Laboratory data

When Cu3Au is measured, the unit cell is a = 3.745 Å.
When Mg6Al2(OH)16CO3(H2O)4 (hydrotalcite 3R) is measured, the unit cell is a = 3.05 Å, c = 22.81 Å.
Researchers measured Pb (298 K) and found that its unit cell is a = 4.942 Å.
When Ga0.47In0.53As (F-43m, zincblende, lattice matched to InP) is measured, the unit cell is a = 5.869 Å.
When HfC (fcc, 298 K) is measured, the unit cell is a = 4.636 Å.
Researchers measured AlB2 (P6/mmm, C32) and found that its unit cell is a = 3.005 Å, c = 3.257 Å.
When Ba2Zn2Fe12O22 (Y-type hexagonal ferrite) is measured, the unit cell is a = 5.88 Å, c = 43.56 Å.
Researchers measured Ag2FeSnS4 (I-42m, hocartite, stannite type) and found that its unit cell is a = 5.74 Å, c = 10.96 Å.
Researchers measured RhP2 (RhSb2 type) and found that its unit cell is a = 5.743 Å, b = 5.794 Å, c = 5.837 Å.
Researchers measured Ag0.45Ga0.45Ge0.55S2 (annealed at 450 C and quenched) and found that its unit cell is a = 12.002 Å, b = 22.882 Å, c = 6.873 Å.
Researchers measured KCl (sylvite) and found that its unit cell is a = 6.293 Å.
When TlSe (I4/mcm, polycrystal, TlSe type) is measured, the unit cell is a = 8.02 Å, c = 7 Å.
Researchers measured Cs (Im-3m, bcc, 263 K) and found that its unit cell is a = 6.13 Å.
When Co2S3 (Fd-3m, spinel, cation-deficient spinel, twinned crystals, approximate composition) is measured, the unit cell is a = 9.44 Å.
Researchers measured FeOHSO4 (powder, 4.2 K) and found that its unit cell is a = 7.28 Å.
Researchers measured I3Cl2AlCl4 (143 K) and found that its unit cell is a = 27.53 Å, b = 7.12 Å, c = 14.188 Å.
When NbI4 (α) is measured, the unit cell is a = 7.67 Å, b = 13.28 Å, c = 13.93 Å.
When Zr(Al0.3Cr0.7)2 (P63/mmc, C14) is measured, the unit cell is a = 5.173 Å, c = 8.463 Å.
When SiO2 (quartz, natural mineral) is measured, the unit cell is c = 5.411 Å.
When PrBa2Cu3O7 is measured, the unit cell is a = 3.861 Å, b = 3.924 Å, c = 11.699 Å.
When UFe2Ge2 (I4/mmm, ThCr2Si2 type) is measured, the unit cell is a = 4.024 Å, c = 9.964 Å.
When Cu2CoGeSe4 (orthorhombic) is measured, the unit cell is a = 5.601 Å.
Researchers measured Cr3GaN (Pm-3m, perovskite) and found that its unit cell is a = 3.876 Å.
Researchers measured Cs3Rh(NO2)6 and found that its unit cell is a = 11.3 Å.
Researchers measured Cu3P (hexagonal) and found that its unit cell is c = 7.098 Å.
Researchers measured Ba2Mn2TiO(Si2O7)(PO4)(OH) (yoshimuraite) and found that its unit cell is a = 5.386 Å, b = 6.999 Å, c = 14.748 Å.
When SiO2 (β-cristobalite, cubic) is measured, the unit cell is a = 7.12 Å.
When TiZn2 (P63/mmc, C14) is measured, the unit cell is a = 5.074 Å, c = 8.227 Å.
When Ho2Cu2O5 (orthorhombic, P21nb setting) is measured, the unit cell is a = 12.478 Å, b = 10.813 Å, c = 3.495 Å.
When Ca(VO)2(PO4)2(H2O)4 is measured, the unit cell is a = 6.348 Å, b = 6.35 Å, c = 6.597 Å.
Researchers measured Co1.8Mn1.2O4 (spinel, solid solution at the cubic-tetragonal composition boundary, 298 K) and found that its unit cell is a = 8.32 Å.
Researchers measured LuBr3(H2O)6 (monoclinic) and found that its unit cell is a = 9.902 Å, b = 6.678 Å, c = 8.024 Å.